Values from experiment

By experiment, one obtains for ZrC (cubic) a resistivity of 50 μΩ cm.

By experiment, one obtains for TiO (Fm-3m, α-TiO (NaCl type), high-temperature phase, quenched from 1100 C, 298 K) a resistivity of 281 μΩ cm.

Measurements on Ag (Fm-3m, fcc, solid at melting point, 99.999% pure or purer, 1235.08 K) yield a resistivity of 8.415 μΩ cm.

Measurements on Au0.99Cd0.01 (disordered solid solution) yield a resistivity of 2.8 μΩ cm.